Values from experiment

Experiments find that Co (hcp) has a magnetic anisotropy constant of 0.45 MJ/m³.
Experiment gives Y1.2Ca0.75Sm0.3Tm0.75Fe4.25Ge0.75O12 (Ia-3d, film, garnet, growth-induced uniaxial Ku, epitaxial film, 1.09 um thick) a magnetic anisotropy constant of 0.00312 MJ/m³.
Experiments find that Fe0.513Co0.097Ni0.390 (K1; composition converted from mass %, 671 K) has a magnetic anisotropy constant of 0.0007 MJ/m³.
Experiment gives MnFe2O4 (Fd-3m, spinel, K1, 200 K) a magnetic anisotropy constant of -0.01053 MJ/m³.
Experiments find that PbFe12O19 (298 K) has a magnetic anisotropy constant of 0.22 MJ/m³.
Experiment gives Gd2Fe14B (effective K1, 298 K) a magnetic anisotropy constant of 1 MJ/m³.
Experiments find that Gd2Co14B (4.2 K) has a magnetic anisotropy constant of -1.2 MJ/m³.
Experiment gives Li0.5Fe2.5O4 (spinel, K1, 77 K) a magnetic anisotropy constant of -0.0127 MJ/m³.
Experiments find that Sm0.85Tm2.15Fe5O12 (Ia-3d, film, garnet, growth-induced uniaxial Ku, epitaxial film, 1.35 um thick) has a magnetic anisotropy constant of 0.0204 MJ/m³.
Experiment gives Fe3O4 (200 K) a magnetic anisotropy constant of -0.0131 MJ/m³.
Experiments find that Fe0.15Co0.25Ni0.6 (K1, 473 K) has a magnetic anisotropy constant of -0.001 MJ/m³.
Experiment gives Fe3O4 (magnetite, K1 without magnetoelastic part) a magnetic anisotropy constant of -0.0112 MJ/m³.
Experiment gives BaFe18O27 (uniaxial Ku1, 293 K) a magnetic anisotropy constant of 0.3 MJ/m³.
Experiments find that Fe0.5Ni0.5 (K1, 293 K) has a magnetic anisotropy constant of 0.0033 MJ/m³.
Experiment gives CuFe2O4 (film, tetragonal spinel, uniaxial Ku, annealed epitaxial film on spinel substrate, easy axis perpendicular to film, approximate) a magnetic anisotropy constant of 0.06 MJ/m³.
Experiment gives Y3Fe4.99Co0.01O12 (Ia-3d, garnet, 293 K) a magnetic anisotropy constant of 7e-05 MJ/m³.